compound & method & static permittivity \\
\hline
Sm2Ba0.15Sr0.85ZnO5 (ceramic, microwave frequency) & experiment & 24.4 \\
Zr0.875Sn0.25Ti0.875O4 (ceramic, at microwave frequencies) & experiment & 37 \\
RbBr (Fm-3m, rock-salt, at 0.86 MHz, relative to benzene at 20 C) & experiment & 4.87 \\
La1.2Lu0.8O3 (film) & experiment & 23 \\
BaZnF4 (MHz region, along b) & experiment & 17 \\
Pb0.85Ca0.15TiO3 (ceramic, poled at 6 kV/mm, along poling axis, constant stress) & experiment & 135 \\
SiO2 (amorphous, fused silica, at 0.2-0.8 THz) & experiment & 3.8 \\
PbTiO3 (tetragonal perovskite, constant stress, along c, 298 K) & experiment & 80 \\
LiNbO3 (R3c, unclamped, congruent composition, in the basal plane, 298 K) & experiment & 83.3 \\
NaNO2 (clamped, X2 polar axis, along X2) & experiment & 4 \\
BeO (at microwave frequencies) & experiment & 6.7 \\
NH4H2PO4 (100 kHz to 35 GHz, in the basal plane, 294.5 K) & experiment & 57.1 \\
LaAlO3 (K11, at 96 GHz, in the basal plane) & experiment & 24 \\
TiO2 (P42/mnm, rutile, microwave or radio frequency, along c) & experiment & 170 \\
CaTa2O6 (ceramic, at microwave frequency) & experiment & 21.2 \\
K0.47Na0.47Ba0.06Nb0.94Zr0.003Ti0.057O3 (ceramic, Mn-doped, along poling axis, constant stress) & experiment & 1191 \\
CdS (in the basal plane) & experiment & 9.35 \\
Pb0.75Ca0.25(Cr0.5Nb0.5)O3 (ceramic, at 4.3 GHz) & experiment & 48 \\
FeSO4 (288 K) & experiment & 14.2 \\
SiO2 (amorphous, fused quartz, approximate) & experiment & 3.78 \\
Mg2SiO4 (ceramic, forsterite, at microwave frequency) & experiment & 6.8 \\
CaNb2O6 (Pbcn, ceramic, columbite, microwave frequency) & experiment & 17.3 \\
Hg2Cl2 (calomel, at 1 THz, in the basal plane, 298 K) & experiment & 14 \\
Ca0.6Sm0.4Mg0.2Ti0.8O3 (ceramic, at 4.8 GHz) & experiment & 42 \\